Mg2YVO6 is a semiconductor whose band gap is about 2.9 eV. U3F12(H2O) is a wide-gap material with a band gap of 3.8 eV.